Experimental results

In the laboratory, SiC (ceramic) shows a bulk modulus of 226 GPa.
In the laboratory, Sc (hexagonal) shows a bulk modulus of 57 GPa.
In the laboratory, Fe3Al2Si3O12 (Ia-3d, almandine, isothermal, Reuss, from equation of state, 298 K) shows a bulk modulus of 175 GPa.
According to lab measurements, FeCr2O4 (Fd-3m, chromite, spinel, adiabatic, 298 K) has a bulk modulus of 203 GPa.
In the laboratory, UO2 (Fm-3m, fluorite) shows a bulk modulus of 230 GPa.
In the laboratory, TiB2 (hexagonal) shows a bulk modulus of 244 GPa.
According to lab measurements, CO2 (I, approximate consensus of widely scattered experimental values, 0 K) has a bulk modulus of 8 GPa.
In the laboratory, SiC (1773 K) shows a bulk modulus of 184 GPa.
According to lab measurements, Ag (isothermal, converted from adiabatic, 572.5 K) has a bulk modulus of 90 GPa.
In the laboratory, Al2O3 (R-3c, corundum, isothermal, K' fixed at 4, 298 K) shows a bulk modulus of 257 GPa.
In the laboratory, Al2Si2O5(OH)4 (kaolinite) shows a bulk modulus of 48 GPa.
In the laboratory, MgAg shows a bulk modulus of 66 GPa.
According to lab measurements, Sn has a bulk modulus of 50 GPa.
According to lab measurements, Tm2O3 (Ia-3, polycrystal, Mn2O3 type, isothermal, 96% dense, 293 K) has a bulk modulus of 129 GPa.
According to lab measurements, FeCO3 (Pmm2, siderite II, high-spin state, isothermal, extrapolated to zero pressure, K' fixed at 4, 298 K) has a bulk modulus of 222 GPa.
According to lab measurements, W has a bulk modulus of 308 GPa.